CuSSe
Forbidden gap: 0 eV

SnSe
Forbidden gap: 0.9 eV